Reported measurements

| formula | core-level binding energy [eV], experimental |
|---|---|
| Ru(NH3)5Br3 (3d5/2, for Ru) | 281.8 |
| Cu (polycrystal, Cu 2p3/2, foil under graphene, 4 min CVD, for Cu) | 932.5 |
| NaAlSi2O6(H2O) (analcime, 2p, Si/Al 1.8, for Al) | 73.95 |
| CdS (film, 3d5/2, chemical bath film annealed in air, for Cd) | 405.1 |
| CoO (O 1s, for O) | 529.9 |
| S (S8, 2p, for S) | 164.2 |
| Ag (3p3/2, for Ag) | 571 |
| Re (4d3/2, for Re) | 274 |
| Ta2O5 (1s, referenced to C 1s at 285.0 eV, for O) | 530.8 |
| Sb (N4,5 (4d), for Sb) | 32 |
| K3Cr(OH)6Mo6O18(H2O)7 (3d5/2, C 1s = 285.0 eV reference, for Mo) | 233 |
| ZrO2 (Zr 3d5/2, for Zr) | 182.2 |
| Y2O3 (1s, referenced to C 1s at 285.0 eV, for O) | 529.5 |
| TiO2 (I41/amd, polycrystal, anatase, 2p3/2, Ti4+, nanocrystalline, unsputtered, for Ti) | 459.4 |
| La (O1, for La) | 33 |
| Mn2O3 (α, 2p3/2, for Mn) | 641.7 |
| FeSO4 (Fe 2p, species identified in polymer transfer film, for Fe) | 712.1 |
| Cs (3d5/2, relative to vacuum level, for Cs) | 727.9 |
| RuI3 (3d5/2, for Ru) | 279.9 |
| Ca (3p3/2, relative to Fermi level, for Ca) | 25.1 |
| Zr74Ni26 (amorphous, 2p3/2, relative to Fermi level, for Ni) | 853.6 |
| CdS (film, cubic, 3d3/2, PEG-assisted nanocrystalline film, C 1s at 284.88 eV, for Cd) | 410.48 |
| Na2TeO4 (4s, for Te) | 173 |
| NaPO3 (1s, for Na) | 1071.7 |
| Pt (5s, for Pt) | 101.7 |
| NiF2(H2O)4 (1s, C 1s = 285.0 eV reference, for F) | 684.9 |
| WO3 (film, monoclinic, W 4f5/2, nanosheet film decorated with Au nanoparticles, for W) | 37.7 |
| Ca (3p, relative to Fermi level, for Ca) | 25.4 |
| Ge (3d, substrate peak under HfO2 or HfO2/La2O3 film, C 1s at 284.6 eV, approximate, for Ge) | 28.6 |
| Th (4f7/2, approximate, for Th) | 333 |
| KI (3p, charging-corrected, relative to vacuum, for K) | 21.7 |
| Nd (4p3/2, for Nd) | 224.6 |